UC0.10N0.90 (Fm-3m, NaCl type) | experimental | unit cell a = 4.9 Å